Measured properties

## Se (monoclinic, along perpendicular to (101), 300 K)
Measured results
electron mobility: 2 cm²/(V s)